HgSb4S8 is a semiconductor with a band gap of approximately 1.68 eV. RbHg is a metallic conductor, and has no band gap.